{"formula": "HoBa2Cu4O8 (powder, Ho ordering, finite c correlation length)", "source": "experimental", "magnetic order": "antiferromagnetic"}